compound, source, density [g/cm³]
"SbCl3 (orthorhombic, 298 K)", lab-measured, 3.06